SiC (4H, at doping of 1e16 cm-3, 298 K) was studied experimentally, and its electron mobility equals 800 cm²/(V s).
As measured, GaAs (F-43m, zincblende, high purity, 300 K) is found to have an electron mobility of 8500 cm²/(V s).
As measured, SiC (3C, donor density 1e16 cm-3, 300 K) is found to have an electron mobility of 750 cm²/(V s).
As measured, InSb (3e+13 carriers per cm³, n-type, 77 K) is found to have an electron mobility of 460000 cm²/(V s).
GaP0.3As0.7 (6e+17 carriers per cm³, epitaxial, n-type, Se, Te or Sn doped, 300 K) was studied experimentally, and its electron mobility equals 800 cm²/(V s).
TiS2 (Hall) was studied experimentally, and its electron mobility equals 13.5 cm²/(V s).
CdTe (cubic, melt-grown in Cd atmosphere) was studied experimentally, and its electron mobility equals 600 cm²/(V s).
In0.507Ga0.493P (film, epitaxial on GaAs, slightly mismatched, Hall, 300 K) was studied experimentally, and its electron mobility equals 3730 cm²/(V s).
Ge (light doping, 1e14 cm-3, 298 K) was studied experimentally, and its electron mobility equals 3900 cm²/(V s).
ZnO (film, 1.8e+18 carriers per cm³, n-type, N-doped (0.5% NH3 flow), as-grown MOCVD film, Hall) was studied experimentally, and its electron mobility equals 4.74 cm²/(V s).
CuInSe2 was studied experimentally, and its electron mobility equals 300 cm²/(V s).
GaAs (F-43m, zincblende, donor density about 1e15 cm-3, 77 K) was studied experimentally, and its electron mobility equals 150000 cm²/(V s).
Al0.22Ga0.78As (film, 1.7e+18 carriers per cm³, n-type, Sn-doped, MBE grown at 630 C, 78 K) was studied experimentally, and its electron mobility equals 1095 cm²/(V s).
ZnSe (F-43m, zinc blende, n-type, maximum in purest crystals, 70 K) was studied experimentally, and its electron mobility equals 7000 cm²/(V s).
PbSe (n-type, 300 K) was studied experimentally, and its electron mobility equals 1000 cm²/(V s).
ZnSe (film, 2.9e+15 carriers per cm³, n-type, MOCVD-grown, 77 K) was studied experimentally, and its electron mobility equals 832 cm²/(V s).